By experiment, one obtains for Cr2.12(CN)6 (mixed-valence Cr(II,III) Prussian blue analogue) a Curie temperature of -3 °C.
By experiment, one obtains for Fe (purified iron, 0.05% impurity, hydrogen annealed) a Curie temperature of 770 °C.